| compound | magnetic order, experimental |
|---|---|
| ErVO3 (Pnma) | antiferromagnetic |
| La0.7Sr0.2Na0.1MnO3 (powder, rhombohedral perovskite) | ferromagnetic |
| Fe2O3 (hematite, weak spontaneous magnetization above low-temperature magnetic transition) | antiferromagnetic |
| UPt (weak ferromagnet) | ferromagnetic |
| Nd0.53Sr0.47MnO3 (metallic state, 20 to 170 K) | ferromagnetic |
| CuCl2(H2O)2 (orthorhombic) | antiferromagnetic |
| TbCoAl (P63/mmc, MgZn2 type) | ferromagnetic |
| Cr5Te7 (monoclinic distorted NiAs type) | ferromagnetic |
| SmNiO3 (Pnma, perovskite) | antiferromagnetic |
| Co3O4 (spinel) | antiferromagnetic |
| FeO(OH) (feroxyhyte (δ)) | ferrimagnetic |
| FeO (distorted NaCl type) | antiferromagnetic |
| HoCu3Mn4O12 (Im-3, A-site-ordered perovskite) | ferrimagnetic |
| EuTiO3 (Pm-3m, cubic perovskite) | antiferromagnetic |
| FeCl2 (metamagnetic, ferromagnetic above 1 T) | antiferromagnetic |
| Pr0.5Ca0.5MnO3 (CE-type, charge-ordered) | antiferromagnetic |
| CrSb (hexagonal) | antiferromagnetic |
| BiFeO3 (G-type, spiral modulation about 62 nm, weak ferromagnetism) | antiferromagnetic |
| CeCuSi | ferromagnetic |
| Sr3Fe2WO9 (I4/m, powder, tetragonal double perovskite) | ferrimagnetic |
| Ce0.3La0.7Ru2Si2 (I4/mmm, ThCr2Si2 type) | antiferromagnetic |
| Ru2MnGe (type II fcc antiferromagnetic structure) | antiferromagnetic |
| MnAs (pyrrhotite type) | ferromagnetic |
| Ba4Mn3N6 (polycrystal) | antiferromagnetic |